Reported measurements

Experiment gives UO2 (Fm-3m, fluorite, for U, 5 K) an ordered moment of 1.78 μB. Experiments find that FePd (P4/mmm, CuAu (L1_0) type, ordered, extrapolated to 0 K, for Pd, 0 K) has an ordered moment of 0.3 μB. Experiment gives Nd2Fe14BH4 (P42/mnm, 16k2 site, for Fe, 300 K) an ordered moment of 2.5 μB. Experiment gives NdMn2Ge1.6Si0.4 (powder, total moment, antiferromagnetic state, for Mn, 405 K) an ordered moment of 1 μB. Experiments find that Cr (Im-3m, α, spin density wave, for Cr, 77 K) has an ordered moment of 0.59 μB. Experiment gives Mn3Pt (atomically ordered, for Mn, 77 K) an ordered moment of 3 μB. Experiments find that MnRh (P4/mmm, tetragonal CuAu (L1_0) type, for Mn, 77 K) has an ordered moment of 2.3 μB. Experiment gives Fe2SiO4 (Pnma, fayalite, M2 site, for Fe, 35 K) an ordered moment of 3.83 μB. Experiment gives Pr3Co11B4 (P6/mmm, 1a site, for Pr, 2 K) an ordered moment of 1.7 μB. Experiment gives Sr2CuO3 (approximate value, for Cu) an ordered moment of 0.06 μB. Experiment gives DyMn2Ge2 (below 34 K, collinear low-temperature phase, for Dy, along c) an ordered moment of 10 μB. Experiments find that FePd3 (Pm-3m, Cu3Au type, for Fe) has an ordered moment of 2.86 μB. Experiment gives Y2Co14B (j1 site, for Co, 4.2 K) an ordered moment of 1.53 μB. Experiments find that ErAlGa (P6/mmm, AlB2 type, for Er) has an ordered moment of 4.9 μB. Experiment gives Mn2Sb (P4/nmm, Cu2Sb type, M(I) site, for Mn) an ordered moment of 2.13 μB. Experiments find that Tb0.798Pr0.202 (R-3m, Sm-type, amplitude of sinusoidal modulation, average over Tb and Pr atoms, for Tb/Pr, in the basal plane, 4.2 K) has an ordered moment of 6.58 μB.